Reported measurements

When Fe0.33NbS2 is measured, the magnetic order is antiferromagnetic.

When Tb0.75Y0.25Co3B2 is measured, the magnetic order is ferrimagnetic.

Researchers measured EuZn5 and found that its magnetic order is antiferromagnetic.

When Eu (Im-3m, bcc, helical) is measured, the magnetic order is antiferromagnetic.

Researchers measured UO2 (cubic) and found that its magnetic order is antiferromagnetic.

When PuPd3 is measured, the magnetic order is antiferromagnetic.

When Rh2FeSn (tetragonally distorted Heusler) is measured, the magnetic order is ferromagnetic.

Researchers measured Fe0.5V0.5 (bcc) and found that its magnetic order is ferromagnetic.

Researchers measured CoCO3 (canted spins, weak ferromagnetism) and found that its magnetic order is antiferromagnetic.

When CeRh3B2 (polycrystal) is measured, the magnetic order is ferromagnetic.

When (NH4)2CuBr4(H2O)2 (tetragonal) is measured, the magnetic order is ferromagnetic.

When Ca2CoReO6 is measured, the magnetic order is antiferromagnetic.

Researchers measured ZrZn2 (high purity) and found that its magnetic order is ferromagnetic.

When Np3As4 is measured, the magnetic order is ferromagnetic.

Researchers measured NiMn (equiatomic ordered alloy) and found that its magnetic order is antiferromagnetic.

When NaNpO2SO4(H2O) is measured, the magnetic order is ferromagnetic.

Researchers measured UOSe (P4/nmm, PbFCl type, + + - - stacking of ferromagnetic (001) planes) and found that its magnetic order is antiferromagnetic.

When VCl3 (R-3) is measured, the magnetic order is antiferromagnetic.

When TbCoAl (P63/mmc, MgZn2 type) is measured, the magnetic order is ferromagnetic.

When Ga0.94Mn0.06As (film, zincblende, approximate Mn content) is measured, the magnetic order is ferromagnetic.

Researchers measured KNi0.5Mn0.5F3 (nominal composition) and found that its magnetic order is antiferromagnetic.

When YFe2 (Fd-3m, C15 Laves (MgCu2 type)) is measured, the magnetic order is ferromagnetic.

When Tl2MnF5(H2O) (powder, collinear) is measured, the magnetic order is antiferromagnetic.

Researchers measured CePdIn and found that its magnetic order is antiferromagnetic.